Experiment gives Pt (at 413 nm) a reflectance of 56.5 %.
Experiments find that Cu6SnMoS8 (at 668 nm, hemusite) has a reflectance of 23.4 %.
Experiment gives Fe3S4 (Fd-3m, at 400 nm, greigite, polished section, natural mineral) a reflectance of 28.8 %.
Experiment gives PbTe (at 495.9 nm) a reflectance of 61 %.
Experiments find that Ag5SbS4 (at 546 nm, stephanite, orthorhombic, R2, higher of two polarised values) has a reflectance of 30.4 %.
Experiments find that Au (at 400 nm, native gold, mean of measurements, polished) has a reflectance of 32.3 %.
Experiment gives PbS (Fm-3m, galena, white light, tungsten lamp at 2850 K, selenium-cell response) a reflectance of 43.2 %.
Experiment gives Mg (at 589.3 nm, massive metal) a reflectance of 92.9 %.